## K4Fe(CN)6(H2O)3 (mean over the temperature range, 273 to 310 K)
Measured results
heat capacity: 116 cal/(mol K)